Experimental results

Nd (P63/mmc, hcp, for Nd-Nd, 298 K) by measurement -> bond length 3.628 Å
P4S7 (longer of two P-S bond types, for P-S) by measurement -> bond length 2.08 Å
Cd (P63/mmc, distorted hcp, six nearest neighbours in basal plane, for Cd-Cd, in the basal plane) by measurement -> bond length 2.96 Å
CaAl2Si6O16(H2O)4 (yugawaralite, mean over one SiO4 tetrahedron, for Si-O) by measurement -> bond length 1.6 Å